Experimental results

As measured, EuBaSrCu3O6.9 is found to have a superconducting temperature of 73 K.